Values from experiment

Measurements on LaB6 (cubic) yield a unit cell of a = 4.157 Å. By experiment, one obtains for Mg3Si2O5(OH)4 (antigorite, orthorhombic six-layer cell) a unit cell of a = 5.305 Å, b = 9.189 Å, c = 42.75 Å. By experiment, one obtains for RbI (fcc) a unit cell of a = 7.326 Å. By experiment, one obtains for Na0.48Bi0.48Ca0.04Ti0.96Hf0.04O3 (R3c, ceramic, rhombohedral perovskite R3c, nominal composition, coexisting with P4bm phase, 298 K) a unit cell of a = 5.497 Å, c = 13.478 Å. Measurements on EuRu4B4 (I41/acd, LuRu4B4 type) yield a unit cell of a = 7.477 Å, c = 15.035 Å. By experiment, one obtains for Sm3Co11B4 (P6/mmm, Ce3Co11B4 type, 298 K) a unit cell of a = 5.09 Å. By experiment, one obtains for Ce2Zr2O7 (Fd-3m) a unit cell of a = 10.75 Å. By experiment, one obtains for Ca(Fe0.5Re0.5)O3 (orthorhombic) a unit cell of a = 5.41 Å, b = 7.69 Å, c = 5.53 Å. Measurements on NbS (P63/mmc, powder, NiAs type, with excess S) yield a unit cell of a = 3.32 Å, c = 6.46 Å. By experiment, one obtains for K2NbF7 (monoclinic) a unit cell of a = 5.85 Å, b = 12.67 Å. Measurements on Nb5Mn79Si16 (R-3, R-phase, approximate composition, hexagonal axes) yield a unit cell of a = 10.89 Å, c = 19.28 Å. Measurements on Nd0.5Ba0.5CoO3 (powder) yield a unit cell of a = 11.71 Å, b = 11.678 Å, c = 7.613 Å.